Experimental results

In the laboratory, Bi3Fe5O12 (film, garnet, pulsed laser deposited film) shows a saturation magnetisation of 0.14 T.